{"formula": "MnO2 (ramsdellite)", "source": "measured", "unit cell": "b = 9.32 Å, c = 2.85 Å"}